Measured properties

MgO (isothermal, 800 K) | lab-measured | pressure derivative of the bulk modulus 3.9
BeO (P63mc, wurtzite) | lab-measured | pressure derivative of the bulk modulus 5.5
MgO (Fm-3m, periclase, adiabatic modulus, at about the Debye temperature) | lab-measured | pressure derivative of the bulk modulus 4.3
MgO (adiabatic bulk modulus, 298 K) | lab-measured | pressure derivative of the bulk modulus 4.5